Reported measurements

formula & method & heat capacity [cal/(mol K)] \\
\hline
Mn2SiO4 (tephroite, 298 K) & experiment & 31.04 \\
Co(NH3)6Br3 (298 K) & experiment & 78.1 \\
La2(MoO4)3 (mean over range, 273 to 297 K) & experiment & 86.4 \\
Na2W2O7 (298 K) & experiment & 51.36 \\
P4S3 (A, 298 K) & experiment & 38.867 \\
CaSO4(H2O)2 (282 to 373 K) & experiment & 46.8 \\
YH3 (298 K) & experiment & 10.363 \\
Sn (grey, 298 K) & experiment & 5.9 \\
Th (280 K) & experiment & 6.483 \\
La (P63/mmc, dhcp) & experiment & 6.25 \\
Sr (298 K) & experiment & 6.39 \\
Zn(OH)2 (ε, 298.15 K) & experiment & 17.3 \\
TiB2 (293 K) & experiment & 10.57 \\
PbO (yellow, 298 K) & experiment & 11.6 \\
UOCl2 (298 K) & experiment & 22.64 \\
Na2S2O3(H2O)5 (mean over range, 273 to 307 K) & experiment & 86.2 \\
CaS (298 K) & experiment & 11.34 \\
Hf (hexagonal, 298 K) & experiment & 6.15 \\
Mo (Im-3m, bcc, 293 K) & experiment & 5.68 \\
Ca(OH)2 (single constant value for the range, 276 to 373 K) & experiment & 21.4 \\
PbF2 (α, 298 K) & experiment & 17.27 \\
BeF2 (298.15 K) & experiment & 12.39 \\
Os (P63/mmc, hcp) & experiment & 5.95 \\
Nd (P63/mmc, dhcp, 298 K) & experiment & 6.56 \\
SrI2(H2O)2 (275 to 336 K) & experiment & 39.1 \\
Zn(OH)2 (mean over the temperature range, 290 to 323 K) & experiment & 17.71 \\
CuFeS2 (mean over range, 292 to 321 K) & experiment & 24 \\
Gd (273 K) & experiment & 11.2 \\
UO3 (α, orthorhombic, 298 K) & experiment & 19.57 \\
NbCr2 (298 K) & experiment & 17.45 \\
HgS (red, 298 K) & experiment & 11.1 \\
Au (298 K) & experiment & 6.05 \\